Values from experiment

Researchers measured PbSe (at 10000 nm, 300 K) and found that its refractive index is 4.75.

When UO3(H2O)2 (Pbca, at 589 nm, schoepite, greatest principal value) is measured, the refractive index is 1.735.

When BaCl2 (at 589 nm, middle principal value) is measured, the refractive index is 1.736.

Researchers measured Ge35.1S64.9 (amorphous, film, at 632.8 nm, unexposed film) and found that its refractive index is 2.16.

When LiNbO3 (at 650 nm, in the basal plane, 298 K) is measured, the refractive index is 2.2862.

Researchers measured CdTe (infrared) and found that its refractive index is 2.84.

When Al2O3 (at 589 nm, sillimanite type, orthorhombic, possibly stabilised by Ni ions) is measured, the refractive index is 1.63.

When FeAsO4(H2O)2 (at 589 nm, scorodite, natural crystal, Durango, Mexico, middle principal value) is measured, the refractive index is 1.795.

When Sr(OH)2(H2O)8 (P4/mcc, at 589 nm, tetragonal, larger principal index) is measured, the refractive index is 1.4991.

Researchers measured Hg(ClO4)2(H2O)6 (at 589 nm, in the basal plane) and found that its refractive index is 1.511.

When CaCO3 (R-3c, at 2172 nm, calcite, along c, 291 K) is measured, the refractive index is 1.4746.

When Li2SO4 (at 589 nm, monoclinic, 298 K) is measured, the refractive index is 1.465.